[measured] LaOFeAs: Néel temperature = 137 K
[measured] CsCoBr3 (upper transition, paramagnetic to partially disordered order): Néel temperature = 28.4 K
[measured] TbMnO3 (orthorhombic, Mn spins, collinear spin-density-wave order): Néel temperature = 42 K
[measured] CuO (tenorite): Néel temperature = 230 K
[measured] AgFeO2 (powder, onset of collinear spin density wave, mixed hexagonal and rhombohedral polytypes): Néel temperature = 16 K
[measured] CeSi (Pnma, FeB type): Néel temperature = 6.2 K
[measured] CeB6 (Pm-3m, dipolar antiferromagnetic order, zero field): Néel temperature = 2.3 K
[measured] NdBa2Cu3O6.13 (powder, Nd sublattice ordering, Cu also ordered): Néel temperature = 1.75 K